Values from experiment

Measurements on Sb (rhombohedral, 313 K) yield a volume thermal expansion coefficient of 35 10⁻⁶/K. By experiment, one obtains for NH4Cl (solid, sample i, 85 to 290 K) a volume thermal expansion coefficient of 182 10⁻⁶/K. Measurements on MgO (Fm-3m, periclase, 800 K) yield a volume thermal expansion coefficient of 43 10⁻⁶/K. By experiment, one obtains for Ag2S (acanthite, 303 to 348 K) a volume thermal expansion coefficient of 13 10⁻⁶/K. Measurements on Mg2SiO4 (Fd-3m, ringwoodite, anhydrous, 298 K) yield a volume thermal expansion coefficient of 19 10⁻⁶/K. By experiment, one obtains for BaTiO3 (tetragonal perovskite, linear regression of cell volume, relative to 0 C, 277 to 391 K) a volume thermal expansion coefficient of 16 10⁻⁶/K. Measurements on Na (three times linear coefficient) yield a volume thermal expansion coefficient of 213 10⁻⁶/K. By experiment, one obtains for MnF2 (P42/mnm, rutile, 298 K) a volume thermal expansion coefficient of 20 10⁻⁶/K. By experiment, one obtains for Fe (Im-3m, ferrite, mean coefficient) a volume thermal expansion coefficient of 44 10⁻⁶/K. Measurements on CaMgSi2O6 (298 K) yield a volume thermal expansion coefficient of 31 10⁻⁶/K. By experiment, one obtains for CsCl (mean over range, 303 to 348 K) a volume thermal expansion coefficient of 149 10⁻⁶/K. By experiment, one obtains for KMnO4 (mean over range, 79 to 195 K) a volume thermal expansion coefficient of 170 10⁻⁶/K. Measurements on KBr (75 K) yield a volume thermal expansion coefficient of 74 10⁻⁶/K. Measurements on RbBr (mean over range printed as 0-79 C) yield a volume thermal expansion coefficient of 104 10⁻⁶/K. By experiment, one obtains for K0.7Na0.3AlSi3O8 (hollandite-I (liebermannite), zero-pressure value from fit to high-pressure data, K' fixed at 4, 300 to 1700 K) a volume thermal expansion coefficient of 29 10⁻⁶/K. By experiment, one obtains for Au (298 K) a volume thermal expansion coefficient of 43 10⁻⁶/K.